Values from experiment

By experiment, one obtains for Ni (freezing point) a melting point of 1453 °C. By experiment, one obtains for P3N3F6 a melting point of 26 °C. By experiment, one obtains for YB12 (incongruent, peritectic) a melting point of 2200 °C. By experiment, one obtains for K6SnF8 a melting point of 325 °C.